Measurements on MnFe2O4 (lower-frequency line, for Fe, 296 K) yield a hyperfine field of 395 kOe.
By experiment, one obtains for Fe3Al (site D, for Fe, 0 K) a hyperfine field of 334 kOe.
Measurements on Fe0.88Ru0.12 (Im-3m, film, bcc, average of distribution, sputter-deposited, for Fe, 4.2 K) yield a hyperfine field of 330 kOe.
Measurements on FeO(OH) (δ, first of two fields, for Fe, 80 K) yield a hyperfine field of 525 kOe.
By experiment, one obtains for Fe3O4 (Fd-3m, inverse spinel, octahedral B site, Fe2+ column, for Fe, 200 K) a hyperfine field of 485 kOe.
Measurements on Eu (for Eu, 4.2 K) yield a hyperfine field of 264 kOe.
By experiment, one obtains for Fe2C (ε-carbide, hexagonal, second of three components, catalytically synthesized at 160 C, for Fe) a hyperfine field of 170 kOe.
By experiment, one obtains for FeOOH (goethite (α), for Fe, 77 K) a hyperfine field of 503 kOe.
By experiment, one obtains for EuFeO3 (orthorhombic perovskite, for Fe, 295 K) a hyperfine field of 508 kOe.
By experiment, one obtains for Fe0.659Al0.341 (Pm-3m, powder, B2, average over distribution, in 16.2 kOe applied field, for Fe, 80 K) a hyperfine field of 64 kOe.
By experiment, one obtains for Fe3O4 (magnetite, site with 0.63 mm/s isomer shift, for Fe, 298 K) a hyperfine field of 454 kOe.
Measurements on Fe2O3 (powder, maghemite, A (tetrahedral) site, for Fe, 450 K) yield a hyperfine field of 476 kOe.
Measurements on Fe3O4 (inverse spinel, tetrahedral A site, Fe3+, for Fe, 298 K) yield a hyperfine field of 491 kOe.
Measurements on Ca3Fe2Si3O12 (andradite, Fe3+ site, same for both fitted sextets, for Fe, 4.2 K) yield a hyperfine field of 519 kOe.
By experiment, one obtains for La0.8Sr0.2Mn0.5Fe0.5O3 (powder, Fe3+ sextet, 5% abundance, for Fe, 77 K) a hyperfine field of 403 kOe.
Measurements on GdFe3 (cubic site, for Gd, 4.2 K) yield a hyperfine field of 399 kOe.
By experiment, one obtains for AgFe2S3 (argentopyrite, six-peak spectrum 1, for Fe, 300 K) a hyperfine field of 293 kOe.
By experiment, one obtains for Rh2MnGe (Fm-3m, L2_1 Heusler, 2 at% Sn substituted at Ge site, for Sn, 77 K) a hyperfine field of 48 kOe.
Measurements on LiFeCo3TeO8 (orthorhombic spinel-derived, tetrahedral A site, for Fe, 77 K) yield a hyperfine field of 375 kOe.
Measurements on Mn0.487Zn0.699Fe1.814O4 (powder, franklinite (spinel), average, B site, no applied field, natural sample, for Fe, 77 K) yield a hyperfine field of 497 kOe.
Measurements on Ti0.5Fe2.5O4 (Fd-3m, spinel, A site Fe3+, subspectrum 1, for Fe, 298 K) yield a hyperfine field of 447 kOe.
Measurements on LaFeO3 (orthoferrite, extrapolated to 0 K, for Fe) yield a hyperfine field of 564 kOe.
By experiment, one obtains for Mn3O4 (distorted spinel, 1-2% Sn dopant on octahedral site; peak of wide distribution, for Sn, 5 K) a hyperfine field of 46 kOe.
Measurements on Fe3O4 (magnetite, sextet with isomer shift 0.72 mm/s; natural magnetite in burnt shale, for Fe, 298 K) yield a hyperfine field of 460 kOe.